Measured properties

| formula | saturation magnetostriction [10⁻⁶], experimental |
|---|---|
| Li0.5Fe2.5O4 (polycrystal, non-oriented polycrystal, 298 K) | -8 |
| CuFe2O4 (spinel, 293 K) | -10 |
| MnFe2O4 (along [100], 298 K) | -24 |
| Ho3Fe5O12 (Ia-3d, garnet, along [111], 196 K) | -7.4 |
| Fe80B10Zr10 (amorphous) | 10 |
| Fe (along [100]) | 19.5 |
| (MnO)7(MgO)50(Fe2O3)43 (nominal oxide composition, along [111], 300 K) | -12.7 |
| CoFe | 72.5 |